Measured properties

PbSe (mean of electrochemical cell and calorimetry values, 298.15 K) | lab-measured | formation enthalpy -98.5 kJ/mol
Y2O3 (C-type) | lab-measured | formation enthalpy -1905 kJ/mol
PuCd4 (extrapolated to 298 K from about 490-641 K, 298 K) | lab-measured | formation enthalpy -155.1 kJ/mol
Ba(H2PO4)2 (298 K) | lab-measured | formation enthalpy -3125 kJ/mol
Mg3(PO4)2 (298 K) | lab-measured | formation enthalpy -3743.3 kJ/mol
FeS2 (298 K) | lab-measured | formation enthalpy -177.4 kJ/mol
WO2 (298 K) | lab-measured | formation enthalpy -580 kJ/mol
TiO2 | lab-measured | formation enthalpy -954 kJ/mol
SnS2 (P-3m1, hexagonal, 298.15 K) | lab-measured | formation enthalpy -153.6 kJ/mol
SeCl4 (monoclinic) | lab-measured | formation enthalpy -191 kJ/mol
BaI2 (298 K) | lab-measured | formation enthalpy -605 kJ/mol
TiO2 (tetragonal, 298 K) | lab-measured | formation enthalpy -944 kJ/mol